Laboratory data

- Ni (for H): activation energy of diffusion (measured) 0.42 eV
- TiCuH1.3 (amorphous, metallic glass, lowest of four activation energies, low-temperature end of 110-420 K, for H): activation energy of diffusion (measured) 0.05 eV
- Si (self-diffusion, for Si): activation energy of diffusion (measured) 4.7 eV
- SiC (β, for Si, 2273 to 2573 K): activation energy of diffusion (measured) 9.5 eV